{"formula": "Nb0.65Zr0.35", "source": "experimental", "superconducting temperature [K]": 11}
{"formula": "PbMo6.2S8 (rhombohedral Chevrel phase, true composition probably nearer PbMo6S8)", "source": "experimental", "superconducting temperature [K]": 12}
{"formula": "Nb0.44Ti0.56", "source": "experimental", "superconducting temperature [K]": 9}
{"formula": "Al", "source": "experimental", "superconducting temperature [K]": 1.2}
{"formula": "Gd1.2Mo6Se8 (R-3, Chevrel)", "source": "experimental", "superconducting temperature [K]": 5.6}
{"formula": "Nb3Sn (zero magnetic field)", "source": "experimental", "superconducting temperature [K]": 18}
{"formula": "La (one of two listed values)", "source": "experimental", "superconducting temperature [K]": 4.9}
{"formula": "URu2Si2 (I4/mmm)", "source": "experimental", "superconducting temperature [K]": 1.5}
{"formula": "Gd4Fe2As2Te0.90O4 (I4/mmm, 42214 type, maximum Tc)", "source": "experimental", "superconducting temperature [K]": 25}
{"formula": "NbB (orthorhombic, electron-beam melted and zone-refined)", "source": "experimental", "superconducting temperature [K]": 6.9}
{"formula": "H0.04Ta0.96 (body-centred cubic)", "source": "experimental", "superconducting temperature [K]": 3.6}
{"formula": "TaSe3 (monoclinic, normal-pressure form)", "source": "experimental", "superconducting temperature [K]": 2}